Values from experiment

In the laboratory, Ni (195 K) shows a resistivity of 3.9 μΩ cm.
According to lab measurements, Ga (ideal, residual resistivity subtracted, 150 K) has a resistivity of 6.8 μΩ cm.
In the laboratory, Zn (293 K) shows a resistivity of 5.945 μΩ cm.
In the laboratory, Al (273 K) shows a resistivity of 2.45 μΩ cm.
According to lab measurements, Au (Fm-3m, fcc, 293 K) has a resistivity of 2.35 μΩ cm.
In the laboratory, Ag (conductivity, ideal phonon-limited part, 300 K) shows a resistivity of 1.61 μΩ cm.
According to lab measurements, Pb2Ru2O6.5 (ceramic, pyrochlore, sintered sample, 298 K) has a resistivity of 270 μΩ cm.
According to lab measurements, LaS (cubic) has a resistivity of 25 μΩ cm.
According to lab measurements, TiSi2 has a resistivity of 14 μΩ cm.
According to lab measurements, Lu (P63/mmc, hcp, 77 K) has a resistivity of 16 μΩ cm.
In the laboratory, NbN0.90 (porous sample, corrected for porosity, 298 K) shows a resistivity of 44.35 μΩ cm.
According to lab measurements, Ta (273 K) has a resistivity of 11.7 μΩ cm.